By experiment, one obtains for Pr2(SO4)3(H2O)8 (301.65 K) a density of 2.837 g/cm³.
Measurements on TiO2 (I41/amd, anatase) yield a density of 3.94 g/cm³.
Measurements on FeAl2O4 (spinel) yield a density of 4.35 g/cm³.
By experiment, one obtains for Pd4Se (P-421c) a density of 10.74 g/cm³.
Measurements on OsS2 (Pa-3, pyrite) yield a density of 9.47 g/cm³.
Measurements on Bi (291 K) yield a density of 9.85 g/cm³.
By experiment, one obtains for In0.9818Ga0.0182 (I4/mmm, A6) a density of 7.29 g/cm³.
By experiment, one obtains for NbB a density of 7.561 g/cm³.